Values from experiment

Experiments find that K3IrCl6 has a formation enthalpy of -1565 kJ/mol.
Experiment gives SiO2 (alpha, 298 K) a formation enthalpy of -910 kJ/mol.
Experiments find that U3O7 (298 K) has a formation enthalpy of -3436 kJ/mol.
Experiments find that Ag2ZnGeS4 (298 K) has a formation enthalpy of -449.2 kJ/mol.
Experiments find that Na2Se2O7 (from enthalpy of dissolution in water, 298.15 K) has a formation enthalpy of -1319.2 kJ/mol.
Experiment gives LiBH4 a formation enthalpy of -185 kJ/mol.
Experiments find that LaNi3Cu2 (298 K) has a formation enthalpy of -128.3 kJ/mol.
Experiment gives RbCl (298 K) a formation enthalpy of -430.4 kJ/mol.
Experiment gives Al2SiO5 (andalusite, 298.15 K) a formation enthalpy of -2576.8 kJ/mol.
Experiments find that MoSi2 (298 K) has a formation enthalpy of -134 kJ/mol.
Experiments find that BiI3 (hexagonal, 298 K) has a formation enthalpy of -150.6 kJ/mol.
Experiments find that LiH (298 K) has a formation enthalpy of -90 kJ/mol.